Experimental results

- Pt (673 K): thermal conductivity (lab-measured) 74 W/(m K)
- Mn0.05Ti0.95O (Fm-3m, ceramic, NaCl type, lattice part, 1000 K): thermal conductivity (lab-measured) 1.23 W/(m K)
- Al2O3 (ceramic, alumina thin-film substrate, 298 K): thermal conductivity (lab-measured) 36.7 W/(m K)
- SrZr0.9Yb0.1O2.95 (perovskite, 1473 K): thermal conductivity (lab-measured) 1.8 W/(m K)
- Pb (250 K): thermal conductivity (lab-measured) 36 W/(m K)
- Cu11.7Ge0.3Sb4S13 (I-43m, tetrahedrite, lattice part, 665 K): thermal conductivity (lab-measured) 0.6 W/(m K)
- TiSi (293 K): thermal conductivity (lab-measured) 10.4 W/(m K)
- Tb (along c, 298 K): thermal conductivity (lab-measured) 14.5 W/(m K)